Experimental results

Researchers measured Tl4CdI6 and found that its band gap is 2.8 eV.